Measured properties

Measurements on Cu (at 10600 nm, uncoated mirror) yield a reflectance of 99.2 %.
By experiment, one obtains for Ag (film, at 10000 nm) a reflectance of 99.1 %.
By experiment, one obtains for Gd (at 1200 nm, smooth surface, 298 K) a reflectance of 71 %.
Measurements on Sn (I41/amd, at 700 nm, tetragonal, R1, higher of two polarisations) yield a reflectance of 85.4 %.
Measurements on Rh (film, at 500 nm, evaporated film) yield a reflectance of 77.4 %.
Measurements on Ni (at 1000 nm, polished metal) yield a reflectance of 74 %.
Measurements on KLiSO4 (at 22000 nm, in the basal plane) yield a reflectance of 21 %.
By experiment, one obtains for Pt (film, at 200 nm, evaporated film, little aging in air) a reflectance of 30 %.